{"formula": "Co2MnGe (L21)", "source": "measured", "Curie temperature [K]": 905}